compound	unit cell (measured)
GaSe (P63/mmc, β (GaS type), β assignment uncertain)	a = 3.74 Å
GdFe4As12 (Im-3, polycrystal, filled skutterudite)	a = 8.3 Å
K4Fe(CN)6(H2O)3 (monoclinic)	a = 9.38 Å, b = 16.84 Å, c = 9.4 Å
KAlSiO4 (kaliophilite)	a = 26.9 Å, c = 8.5 Å